Experiment gives ThSe3 (P21/m, ZrSe3 type, directly measured, not X-ray) a density of 6.7 g/cm³.

Experiment gives Pm (hexagonal, 298 K) a density of 7.2 g/cm³.

Experiment gives Na2B4O7(H2O)10 (borax, specific gravity relative to water) a density of 1.7 g/cm³.

Experiment gives Au2Bi (Fd-3m, maldonite, directly measured) a density of 15 g/cm³.

Experiment gives SrPdF4 (I4/mcm, KBrF4 type) a density of 5 g/cm³.

Experiment gives CsSbSe2 (P21/c) a density of 4.9 g/cm³.

Experiments find that HgCr2S4 (Fd-3m, spinel) has a density of 5.3 g/cm³.

Experiments find that NH4PF6 (291 K) has a density of 2.2 g/cm³.

Experiments find that Yb4O4Se3 (X-ray density) has a density of 8.8 g/cm³.

Experiment gives Cr2O3 (trigonal) a density of 5.2 g/cm³.

Experiments find that HBO2 (P-43n, metaborite, cubic) has a density of 2.5 g/cm³.

Experiments find that Co (P63/mmc, hcp, 295 K) has a density of 8.9 g/cm³.